Measured properties

[experimental] Mg2SiO4 (beta-phase): unit cell = a = 5.7 Å, b = 11.44 Å, c = 8.26 Å
[experimental] Mn2TiO4 (Fd-3m, spinel): unit cell = a = 8.67 Å
[experimental] LaCrO3 (orthorhombic): unit cell = c = 7.77 Å
[experimental] Po (Pm-3m, α simple cubic): unit cell = a = 3.36 Å
[experimental] Lu3Al5O12 (Ia-3d, garnet): unit cell = a = 11.91 Å
[experimental] OsSe2Cl12 (tetragonal): unit cell = a = 10.52 Å, b = 10.52 Å, c = 7.68 Å
[experimental] GdFeO3 (orthorhombic perovskite): unit cell = a = 5.35 Å, b = 5.61 Å, c = 7.67 Å
[experimental] FeSe2 (oP6): unit cell = a = 4.8 Å